compound	unit cell (lab-measured)
Bi2MoO6 (γ'')	a = 11.9 Å, b = 11.9 Å, c = 5.45 Å
PuC	a = 4.98 Å
UN	a = 4.89 Å
Al2O3 (γ, described as tetragonal)	a = 8.01 Å
Al2Sb2I12 (monoclinic)	a = 16.44 Å, b = 13.183 Å, c = 7.289 Å
BaNi0.33Nb0.67O3 (perovskite, cubic or pseudocubic cell)	a = 4.065 Å
Ag2CdGeS4 (orthorhombic, Pmn2_1)	a = 8.044 Å
BaTiO3 (cubic, 393 K)	a = 4.002 Å
Ni6Al2(OH)16CO3 (powder, hydrotalcite type, hydrated, interlayer water content not stated; aged coprecipitate)	a = 3.037 Å, c = 22.785 Å
CuO	c = 5.127 Å
CuGa2.5In2.5Se8 (film, sphalerite cell, spray-pyrolysed)	a = 5.76 Å
H2O (P63/mmc, ice Ih)	a = 4.511 Å, c = 7.349 Å
NaFeBP2O8(H2O)3 (hexagonal)	a = 9.499 Å
Ca4Al2O6Cl2(H2O)10 (β, AFm)	a = 5.74 Å, c = 46.88 Å
Y2Pd2O7 (Fd-3m, pyrochlore)	a = 10.126 Å
Ce(Co0.834Rh0.166)2	a = 7.237 Å